Experimental results

compound & method & monoclinic angle β [°] \\
\hline
Al2Si2O5(OH)4(H2O)2 (halloysite) & experiment & 100 \\
SrBiO3 (powder, monoclinic distorted perovskite, Sr-rich sample, Sr partly on Bi site) & experiment & 90.06 \\
K3H(H2P2O7)2 & experiment & 128.59 \\
Co3BPO7 (monoclinic) & experiment & 119.75 \\
BaMn2Al2(OH)3(PO4)3 (bjarebyite) & experiment & 100.2 \\
P4N4F8 (cyclic tetramer) & experiment & 109.5 \\
SnBr4 (monoclinic, 293 K) & experiment & 103.6 \\
SrNb2O6 (monoclinic) & experiment & 90.2 \\
Cu2SnS3 (monoclinic) & experiment & 109.39 \\
K2FeGe3Se8 (monoclinic, 153 K) & experiment & 96.04 \\
H2MoO3 & experiment & 94.6 \\
S (S13 (cyclotridecasulphur), 173 K) & experiment & 110.41 \\
KLi2AlSi4O10F2 (polylithionite-1M, 298 K) & experiment & 100.5 \\
ErP5O14 (monoclinic II) & experiment & 91.25 \\
Pb2Cu(PO4)(CrO4)(OH) (vauquelinite) & experiment & 94.56 \\
(NH4)3HP2O7 & experiment & 111 \\
N2O2 (monoclinic, 98 K) & experiment & 114.9 \\
CdTm4S7 (monoclinic) & experiment & 105 \\
Co3(AsO4)2 & experiment & 93.42 \\
Pb(UO2)SiO4(H2O) (kasolite) & experiment & 104.22 \\
Se (α) & experiment & 90.8 \\
LiBa2B5O10 (monoclinic) & experiment & 104.26 \\
Se (β-monoclinic) & experiment & 93.13 \\
Tb2Co3Ge5 (Lu2Co3Si5 type) & experiment & 91.8 \\